YBa2Cu3O6.5 was studied experimentally, and its superconducting temperature equals 45 K.
As measured, Mo3Al2C is found to have a superconducting temperature of 9.2 K.
As measured, Ru0.5Rh3.5Zr8 (approximate value) is found to have a superconducting temperature of 11 K.
LaMo6Se8 (Chevrel) was studied experimentally, and its superconducting temperature equals 11 K.
Bi2Sr2Ca0.65Y0.35Cu2O8.30 (Bi-2212) was studied experimentally, and its superconducting temperature equals 74 K.
As measured, Hf10Ir10Re60Ta10W10 (I-43m) is found to have a superconducting temperature of 4 K.
As measured, YBa2Cu3O6.55 is found to have a superconducting temperature of 57 K.
As measured, IrNb3 (Pm-3n, Cr3Si type) is found to have a superconducting temperature of 1.7 K.
As measured, Nb0.65Ti0.35N0.87C0.011 (Fm-3m, B1 (NaCl), onset; metal ratio nominal, N and C contents analysed) is found to have a superconducting temperature of 17 K.
Ba0.6K0.4BiO3 (perovskite, oxygen content nominal) was studied experimentally, and its superconducting temperature equals 29.5 K.
As measured, La1.86Sr0.14CuO4 (oxygen-deficient, vacuum annealed at 550 C for 9 days) is found to have a superconducting temperature of 29.7 K.
Ti78Nb20Sn2 (cold-worked) was studied experimentally, and its superconducting temperature equals 6.6 K.
ZrNi2Ga (Fm-3m, Heusler) was studied experimentally, and its superconducting temperature equals 2.87 K.
As measured, Bi2Sr2CaCu2O8 (oxygen content 8+delta) is found to have a superconducting temperature of 91 K.
B2Ca0.67Pt3 (B2BaPt3 type (hP12)) was studied experimentally, and its superconducting temperature equals 1.57 K.
LuRh4B4 was studied experimentally, and its superconducting temperature equals 11.7 K.
Nb0.1Ti0.9 (bcc, homogeneous solid solution, before decomposition on slow cooling) was studied experimentally, and its superconducting temperature equals 4.5 K.
As measured, Ru is found to have a superconducting temperature of 0.49 K.
Hg0.026Tl0.974 was studied experimentally, and its superconducting temperature equals 2.3 K.
As measured, V3Sn (Pm-3n, A15) is found to have a superconducting temperature of 3.8 K.
HfRe2 (P63/mmc, C-14) was studied experimentally, and its superconducting temperature equals 5.6 K.
As measured, YBa2Cu3O7 (ceramic, approximate; sputtering target, minor secondary phases) is found to have a superconducting temperature of 90 K.
CuBa2Ca3Cu4O11 (Cu-1234, highest reported, nominal oxygen content) was studied experimentally, and its superconducting temperature equals 117 K.
Cd (P63/mmc, hcp, listed with 29 Oe field) was studied experimentally, and its superconducting temperature equals 0.54 K.
Hg (β, tetragonal, high-pressure form retained after pressure release) was studied experimentally, and its superconducting temperature equals 3.9 K.
As measured, BaOs4P12 (filled skutterudite) is found to have a superconducting temperature of 1.8 K.
As measured, Bi (amorphous, film, film condensed on helium-cooled surface) is found to have a superconducting temperature of 5 K.
IrLaSi2 (oC16 (CeNiSi2 type)) was studied experimentally, and its superconducting temperature equals 2.03 K.
YBa2Cu3O7 (ceramic, oxygen content printed only as Ox) was studied experimentally, and its superconducting temperature equals 92 K.
Am (Fm-3m, fcc) was studied experimentally, and its superconducting temperature equals 1 K.
YBa2Cu3O7 (film, highest for a-axis oriented sputtered films, off-stoichiometric metals) was studied experimentally, and its superconducting temperature equals 84.9 K.
Zn (EPT-76 assigned reference temperature) was studied experimentally, and its superconducting temperature equals 0.851 K.